Experiments find that SiC (P63mc, 4H, shallow acceptor, Si site, for B) has a defect level above the valence band of 280 meV.